Measured properties

Researchers measured Tb(IO3)3 (298 K) and found that its formation enthalpy is -326 kcal/mol.

Researchers measured BaSeO3 (298 K) and found that its formation enthalpy is -249.31 kcal/mol.

When ErAs (Fm-3m, NaCl structure) is measured, the formation enthalpy is -75.6 kcal/mol.

When VBr2 (CdI2 type, 298 K) is measured, the formation enthalpy is -83 kcal/mol.

Researchers measured VBr2 (298 K) and found that its formation enthalpy is -83 kcal/mol.

Researchers measured BeSO4 (298 K) and found that its formation enthalpy is -284 kcal/mol.

Researchers measured Pb(ReO4)2(H2O)2 (298 K) and found that its formation enthalpy is -534 kcal/mol.

When N2H4(HCl) (solid) is measured, the formation enthalpy is -50 kcal/mol.

Researchers measured Mn3N (298 K) and found that its formation enthalpy is -31.2 kcal/mol.

Researchers measured Rb2O3 (298 K) and found that its formation enthalpy is -116.7 kcal/mol.

When Mg(NO3)2 (298 K) is measured, the formation enthalpy is -188.72 kcal/mol.

Researchers measured BN (crystalline, 298 K) and found that its formation enthalpy is -59.97 kcal/mol.

Researchers measured ZrI2 (298 K) and found that its formation enthalpy is -62 kcal/mol.

Researchers measured LuI3 (298 K) and found that its formation enthalpy is -133.2 kcal/mol.

When Mn3(PO4)2 (precipitated, 298 K) is measured, the formation enthalpy is -771 kcal/mol.

When NiCl2 (298 K) is measured, the formation enthalpy is -73 kcal/mol.